Measured properties

Researchers measured InP (donor, Cr4+/Cr3+, for Cr) and found that its defect level above the valence band is 0.56 eV.

When Si (donor, 0/+, interstitial Ni with substitutional B, for Ni-B pair) is measured, the defect level above the valence band is 0.14 eV.

When GaAs (acceptor, As site, for Ge) is measured, the defect level above the valence band is 0.04 eV.

Researchers measured Cd0.9Mn0.1Te (acceptor, ionization energy, for As) and found that its defect level above the valence band is 0.12 eV.

When ZnSe (second acceptor level (=/-), for Zn vacancy) is measured, the defect level above the valence band is 0.66 eV.

Researchers measured ZnGeP2 (acceptor, Ge site, for Ga) and found that its defect level above the valence band is 0.31 eV.

Researchers measured SiC (R3m, 15R, acceptor, for Ga) and found that its defect level above the valence band is 0.32 eV.

Researchers measured Ge (acceptor ionization energy, for Zn) and found that its defect level above the valence band is 0.03 eV.

Researchers measured Si (for interstitial Ni-substitutional B pair) and found that its defect level above the valence band is 0.14 eV.

When Ge (dislocation-free crystal, for divacancy-hydrogen complex (V2H)) is measured, the defect level above the valence band is 0.08 eV.

When SiC (acceptor, thermal activation energy at low concentration, for B) is measured, the defect level above the valence band is 0.4 eV.

When SiC (acceptor, heavily doped, net acceptor concentration about 1e19 cm-3, for Al) is measured, the defect level above the valence band is 0.1 eV.

Researchers measured Si (donor, atomic configuration uncertain, for Pd) and found that its defect level above the valence band is 0.32 eV.

Researchers measured InP (acceptor, Ni3+/Ni2+, p-type InP, for Ni) and found that its defect level above the valence band is 0.48 eV.

Researchers measured SiC (P63mc, 6H, V4+ ground state, for V) and found that its defect level above the valence band is 1.45 eV.

When Ge (triple acceptor, second level, substitutional, for Cu) is measured, the defect level above the valence band is 0.32 eV.

When GaAs0.995N0.005 (film, electron trap, approximate, strained layer on GaAs, for N on As site) is measured, the defect level above the valence band is 1.1 eV.

Researchers measured Si (acceptor, X-center, both substitutional, for Ga-C pair) and found that its defect level above the valence band is 0.0572 eV.

Researchers measured GaAs (deep acceptor level, for Ni) and found that its defect level above the valence band is 0.35 eV.

Researchers measured GaAs (deep acceptor, for Ni) and found that its defect level above the valence band is 0.345 eV.

Researchers measured NiO (empty state, vacuum-annealed n-type, for O vacancy) and found that its defect level above the valence band is 1.7 eV.

Researchers measured GaAs (acceptor, for Be, 77 K) and found that its defect level above the valence band is 0.03 eV.

Researchers measured GaN (Ga site, for Be) and found that its defect level above the valence band is 0.11 eV.

When Si (double donor, substitutional, for Ni) is measured, the defect level above the valence band is 0.12 eV.

When GaAs (double donor, (+/++) transition, for EL2 defect (As antisite related)) is measured, the defect level above the valence band is 0.54 eV.

Researchers measured Si (donor, for Co) and found that its defect level above the valence band is 0.38 eV.

When CdTe (acceptor, for Cd vacancy) is measured, the defect level above the valence band is 0.2 eV.

Researchers measured GaAs (film, hole trap, LPE-grown, for Cu_Ga-V_As complex) and found that its defect level above the valence band is 0.45 eV.

Researchers measured Si (for B) and found that its defect level above the valence band is 0.0439 eV.

When CuGaS2 (I-42d, chalcopyrite, acceptor, for Cu vacancy) is measured, the defect level above the valence band is 0.15 eV.

Researchers measured Ge (substitutional, acceptor -/2-, corrected for Poole-Frenkel effect, for Cr) and found that its defect level above the valence band is 0.095 eV.

Researchers measured Si (for Hg) and found that its defect level above the valence band is 0.36 eV.